[measured] Si (Fd-3m, diamond, atomisation enthalpy at 298 K, 298 K): cohesive energy = 439.7 kJ/mol